Experimental results

formula & method & thermal conductivity [W/(m K)] \\
\hline
CoB & experiment & 17 \\
La (polycrystal, 600 K) & experiment & 18 \\
SiC (ceramic, alpha, sintered, negligible porosity, 1478 K) & experiment & 27 \\
(ZrO2)0.89(Sc2O3)0.10(CeO2)0.01 (ceramic, approximate value, >98% dense) & experiment & 2 \\